CdS (approximate value, for Cl, 1073 K) by measurement -> diffusion coefficient 3e-10 cm²/s
AgSbS2 (polycrystal, for Ag, 673 K) by measurement -> diffusion coefficient 4e-07 cm²/s
Zr(KPO4)2(H2O)3 (self-diffusion in ion exchanger, for K, 298 K) by measurement -> diffusion coefficient 8.2e-13 cm²/s
Fe (Im-3m, bcc, for C, 293 K) by measurement -> diffusion coefficient 2e-17 cm²/s
Si (implanted tracer, for Si, 1173 K) by measurement -> diffusion coefficient 3.2e-18 cm²/s
SiO2 (amorphous, for O2, 573 K) by measurement -> diffusion coefficient 1.6e-14 cm²/s
Fe (α, for Co, 1073 K) by measurement -> diffusion coefficient 1.5e-12 cm²/s
La2Cu0.5Ni0.5O4 (K2NiF4 type, tracer self-diffusion, oxygen-hyperstoichiometric (O4+delta), for O, 973 K) by measurement -> diffusion coefficient 7.5e-08 cm²/s
InP (for Mn, 913 K) by measurement -> diffusion coefficient 2.6e-12 cm²/s
Ba2YCu3O7 (oxygen-deficient composition Ba2YCu3O7-x, for O, in the basal plane, 673 K) by measurement -> diffusion coefficient 3e-12 cm²/s
Y (α, at 90% of melting temperature, for O) by measurement -> diffusion coefficient 1.1e-05 cm²/s
Bi2V0.9Cu0.1O5.35 (ceramic, tracer diffusion, dry oxygen, no applied current, for O, 981 K) by measurement -> diffusion coefficient 8e-07 cm²/s
Cu0.992In0.008 (polycrystal, for In, 1089 K) by measurement -> diffusion coefficient 9.8e-10 cm²/s
Fe (α, interstitial diffusion, for N, 373 K) by measurement -> diffusion coefficient 7.8e-14 cm²/s
Si (for Ta, 1373 K) by measurement -> diffusion coefficient 1e-12 cm²/s
CoO (for Co, 1023 K) by measurement -> diffusion coefficient 9.2e-11 cm²/s